Laboratory data

Researchers measured LuRu4B4 (I41/acd) and found that its unit cell is a = 7.419 Å, c = 14.955 Å.
Researchers measured HoNiSi2 (CeNiSi2 type) and found that its unit cell is a = 3.943 Å, b = 15.955 Å, c = 3.933 Å.
When PdSn4 (D1c) is measured, the unit cell is a = 6.38 Å, b = 6.41 Å, c = 11.47 Å.
When CdSnO3 (perovskite, monoclinic pseudocubic cell, 8 formula units) is measured, the unit cell is a = 7.8 Å.
When Cu2HgGeS4 (wurtz-stannite, 300 K) is measured, the unit cell is a = 7.683 Å, b = 6.544 Å, c = 6.318 Å.
When NpNi2 (polycrystal, Laves phase) is measured, the unit cell is a = 7.098 Å.
When Ni5Cr3Si2 (cubic) is measured, the unit cell is a = 6.12 Å.
Researchers measured PdSe2 (orthorhombic, deformed pyrite type) and found that its unit cell is a = 5.72 Å.
When PbTiO3 (P4mm, tetragonal perovskite, 300 K) is measured, the unit cell is a = 3.904 Å, c = 4.152 Å.
When Ba(Ca0.5Os0.5)O3 (perovskite, (NH4)3FeF6 type) is measured, the unit cell is a = 8.362 Å.
Researchers measured CaCoF5 (CaCrF5 type) and found that its unit cell is a = 8.92 Å, b = 6.444 Å, c = 7.522 Å.
When NiCl2(H2O)6 (CoCl2·6H2O type, 298 K) is measured, the unit cell is a = 10.23 Å, b = 7.05 Å, c = 6.57 Å.
When K2Zn(CN)4 (Fd-3m, H1_1 (spinel type)) is measured, the unit cell is a = 12.57 Å.
Researchers measured NaSbO3 (Fd-3m, pyrochlore type, poorly crystallized) and found that its unit cell is a = 10.2 Å.
Researchers measured NH4Zr2(PO4)3 (P213, cubic, langbeinite type) and found that its unit cell is a = 10.186 Å.
When HgTe is measured, the unit cell is a = 6.461 Å.